Measured properties

composition & method & elastic constant C44 [GPa] \\
\hline
GaS (P63/mmc, β) & experiment & 8.1 \\